Laboratory data

Measurements on Re (hcp, 2573 K) yield a resistivity of 109 μΩ cm. By experiment, one obtains for Re (hcp, along c, 700 K) a resistivity of 44.2 μΩ cm. Measurements on W (conductivity, rounded to one figure) yield a resistivity of 5 μΩ cm. By experiment, one obtains for Mg (273 K) a resistivity of 4 μΩ cm. By experiment, one obtains for Au (wrought metal, 293 K) a resistivity of 2.35 μΩ cm. Measurements on Bi (commercially pure, 293 K) yield a resistivity of 117 μΩ cm. Measurements on MoSi2 (tetragonal) yield a resistivity of 29 μΩ cm. Measurements on Ta (2103 K) yield a resistivity of 80 μΩ cm. By experiment, one obtains for Pt (annealed, high-purity grade, 973 K) a resistivity of 34.3 μΩ cm. Measurements on Zn (residual resistivity subtracted, 295 K) yield a resistivity of 5.92 μΩ cm. Measurements on Yb (Fm-3m, fcc, 298 K) yield a resistivity of 25.1 μΩ cm. By experiment, one obtains for W (2273 K) a resistivity of 65.94 μΩ cm. By experiment, one obtains for W (973.2 K) a resistivity of 23.7 μΩ cm. By experiment, one obtains for Re (bulk) a resistivity of 18.6 μΩ cm. Measurements on Fe (conductivity, commercial purity ingot, 300 K) yield a resistivity of 9.35 μΩ cm. By experiment, one obtains for Rh (residual resistivity subtracted, 80 K) a resistivity of 0.51 μΩ cm. Measurements on Cu0.8926Ni0.1074 (300 K) yield a resistivity of 13.96 μΩ cm. Measurements on Pb (99.73% pure, 293 K) yield a resistivity of 20.648 μΩ cm. By experiment, one obtains for Zr (iodide crystal bar, contains some oxygen) a resistivity of 44.1 μΩ cm. Measurements on Hf (P63/mmc, hcp, 423 K) yield a resistivity of 53.6 μΩ cm. By experiment, one obtains for Ni (99.95% purity including Co, 293 K) a resistivity of 6.84 μΩ cm. By experiment, one obtains for NbB2 a resistivity of 42.7 μΩ cm. By experiment, one obtains for TaGe2 (P6222, CrSi2 type, 298 K) a resistivity of 35 μΩ cm. By experiment, one obtains for NdFeAsO (P4/nmm, polycrystal, ZrCuSiAs type, sintered pellet, 300 K) a resistivity of 4000 μΩ cm. Measurements on Pd (bulk value) yield a resistivity of 10.8 μΩ cm. Measurements on Mn (α, 293 K) yield a resistivity of 144 μΩ cm. Measurements on Zn (P63/mmc, hcp, along c, 298 K) yield a resistivity of 6.15 μΩ cm. Measurements on Fe (commercial ingot iron, 99.95 wt% Fe) yield a resistivity of 10 μΩ cm. By experiment, one obtains for Bi (at standard temperature, along c) a resistivity of 138 μΩ cm. By experiment, one obtains for Cu (pure bulk, 300 K) a resistivity of 1.725 μΩ cm. Measurements on Pr (293 K) yield a resistivity of 68.03 μΩ cm. By experiment, one obtains for Au (293 K) a resistivity of 2.3256 μΩ cm.